Values from experiment

When PbSe0.78Te0.22 (film, absorption edge, LPE layer on (100) BaF2, FTIR absorption, 298 K) is measured, the optical gap is 0.28 eV. When SiO2 (amorphous, film, vacuum ultraviolet transmittance) is measured, the optical gap is 9.3 eV. Researchers measured Ta2O5 (film, 480 nm LPCVD film on fused silica, optical absorption) and found that its optical gap is 4.38 eV. When AgCl (indirect exciton gap, below band gap by exciton binding energy) is measured, the optical gap is 3.25 eV. When Cu2O (film, electrodeposited) is measured, the optical gap is 1.95 eV. When ZrO2 (approximate absorption onset, polymorphs not distinguished) is measured, the optical gap is 5.0 eV. Researchers measured In2O3 (Ia-3, film, 3.5e+20 carriers per cm³, bixbyite, doped with 5 wt% SnO2, Burstein-Moss shifted, optical transmission) and found that its optical gap is 3.98 eV. Researchers measured Na0.5Bi2.5Nb2O9 (ceramic, Aurivillius, Tauc-Lorentz gap, spectroscopic ellipsometry, 298 K) and found that its optical gap is 3.46 eV. Researchers measured EuSe (Fm-3m, cubic, 4f-5d transition, optical spectroscopy) and found that its optical gap is 1.78 eV. Researchers measured Zn0.1Mg0.9O (film, cubic, nominal composition, grown at 750 C, optical transmission, 298 K) and found that its optical gap is 6.06 eV. When SnS (film, indirect, crystalline, vacuum evaporated) is measured, the optical gap is 1.38 eV. Researchers measured ZnO (film, hexagonal, heavily Al-doped, edge shifted by donors, spectroscopic ellipsometry) and found that its optical gap is 3.65 eV. When CdSe (film, direct, sintered nanocrystal film, CdCl2 treated, Tauc plot) is measured, the optical gap is 1.73 eV. Researchers measured ZnO (P63mc, powder, wurtzite, direct, hydrothermal rods 0.12-0.65 um wide, diffuse reflectance Tauc plot) and found that its optical gap is 3.08 eV. Researchers measured CdS (direct) and found that its optical gap is 2.42 eV. Researchers measured LiF (bound exciton absorption) and found that its optical gap is 12.8 eV.